- CaF2 (Fm-3m, fluorite, dilute LaF3-doped solid solution, for F): interstitial migration energy (experimental) 0.79 eV
- AgBr (collinear interstitialcy, for Ag): interstitial migration energy (experimental) 0.04 eV
- AgCl (collinear interstitialcy jumps, migration enthalpy, for Ag): interstitial migration energy (experimental) 0.008 eV
- Fe (Im-3m, bcc, self-interstitial, stage I after low-temperature irradiation, for Fe): interstitial migration energy (experimental) 0.27 eV
- Ni (for He): interstitial migration energy (experimental) 0.35 eV
- BaF2 (for F): interstitial migration energy (experimental) 0.72 eV
- AgCl (migration enthalpy, for Ag): interstitial migration energy (experimental) 0.13 eV
- W (bcc, self-interstitial, for W): interstitial migration energy (experimental) 0.05 eV
- Fe (Im-3m, α (bcc), self-interstitial, recovery stage I, for Fe): interstitial migration energy (experimental) 0.3 eV
- AgI (for Ag, in the basal plane): interstitial migration energy (experimental) 0.29 eV
- PbF2 (Fm-3m, fluorite, for F): interstitial migration energy (experimental) 0.5 eV
- PbF2 (β, for F): interstitial migration energy (experimental) 0.7 eV